Measured properties

According to lab measurements, GaN (P63mc, wurtzite, light hole, in the basal plane) has a hole mass of 0.51 m_e.

According to lab measurements, SnSe has a hole mass of 0.15 m_e.

According to lab measurements, InP (magnetic field parallel to [111], heavy holes, 110 K) has a hole mass of 0.6 m_e.

In the laboratory, CdSe (hexagonal, in the basal plane, 298 K) shows a hole mass of 0.45 m_e.

According to lab measurements, Ge (Fd-3m, diamond, B parallel to [100], heavy holes, 4 K) has a hole mass of 0.284 m_e.

According to lab measurements, GaAs (heavy holes, 300 K) has a hole mass of 0.62 m_e.

In the laboratory, Si (mean value) shows a hole mass of 0.57 m_e.

In the laboratory, InSb (cubic (Td), light holes) shows a hole mass of 0.02 m_e.

According to lab measurements, PbTe (L valleys, band curvature mass, longitudinal, 298 K) has a hole mass of 0.27 m_e.

In the laboratory, InAs (F-43m, sphalerite) shows a hole mass of 0.33 m_e.

According to lab measurements, In0.98Mn0.02As (film, cyclotron mass at 36.0 T in quantum limit, not band-edge mass, 298 K) has a hole mass of 0.036 m_e.

According to lab measurements, CdTe (zincblende) has a hole mass of 0.75 m_e.

According to lab measurements, Ga0.5In0.5Sb (polycrystal, 1.3e+20 carriers per cm³, p-type, 300 K) has a hole mass of 0.37 m_e.

According to lab measurements, InAs (heavy holes) has a hole mass of 0.4 m_e.

In the laboratory, InAs (heavy holes) shows a hole mass of 0.34 m_e.

In the laboratory, GaAs (light holes, 2 to 77 K) shows a hole mass of 0.082 m_e.